Experimental results

In the laboratory, (MnO)70(Fe2O3)30 (polycrystal) shows a saturation magnetisation of 0.255 T.

According to lab measurements, Tl2Mn2O7 (Fd-3m) has a saturation magnetisation of 0.4 T.

According to lab measurements, Co64Fe4V2Si8B22 (amorphous) has a saturation magnetisation of 0.59 T.

According to lab measurements, Ni (Fm-3m, fcc, extrapolated to 0 K, 0 K) has a saturation magnetisation of 0.628 T.

In the laboratory, Sm0.55Tb0.45FeO3 (weak ferromagnetism of canted antiferromagnet) shows a saturation magnetisation of 0.0108 T.

In the laboratory, Ni (0 K) shows a saturation magnetisation of 0.643 T.

In the laboratory, Ba4Zn1.4Co0.6Fe36O60 (polycrystal, U-type hexaferrite) shows a saturation magnetisation of 0.3327 T.

According to lab measurements, Ni (99% pure, 298 K) has a saturation magnetisation of 0.6 T.